Reported measurements

Researchers measured Al2(PO4)(OH)3 (C2/m, augelite, measured specific gravity) and found that its density is 2.7 g/cm³.
When Li3Sb (β, X-ray density) is measured, the density is 3.3 g/cm³.
When Al2(SO4)(OH)4(H2O)5 (meta-aluminite, measured specific gravity) is measured, the density is 2.2 g/cm³.
Researchers measured KCl (Fm-3m, NaCl structure, 295 K) and found that its density is 2 g/cm³.
Researchers measured Li3P (P63/mmc, hexagonal) and found that its density is 1.4 g/cm³.
Researchers measured Ba0.4Na0.2NbO3 (mm2) and found that its density is 5.3 g/cm³.
Researchers measured Co2C and found that its density is 7.7 g/cm³.
When NaMg(SO4)(OH)(H2O)2 (P21/m, uklonskovite, calculated from X-ray cell) is measured, the density is 2.4 g/cm³.
When ThS2 (Pnma, PbCl2 type) is measured, the density is 7.3 g/cm³.
When Rh (listed as specific gravity) is measured, the density is 12 g/cm³.
Researchers measured Mo2B (I4/mcm, CuAl2 type) and found that its density is 9.1 g/cm³.
When C (P63/mmc, graphite) is measured, the density is 2.2 g/cm³.
When Fe0.884S (pyrrhotite, natural crystal, initial density of shock sample) is measured, the density is 4.6 g/cm³.
When Cu3AsS4 (enargite, natural mineral, 1.1% Sb, 0.8% Fe) is measured, the density is 4.5 g/cm³.
When ThCl4 (288 to 298 K) is measured, the density is 4.6 g/cm³.
When K2SO4 (c,II (α), 291 K) is measured, the density is 2.7 g/cm³.